Researchers measured LaMnO3 (orthorhombic distorted perovskite, small Mn4+ content, below 5%) and found that its Néel temperature is 150 K.

Researchers measured CoBr2(H2O)2 and found that its Néel temperature is 9.4 K.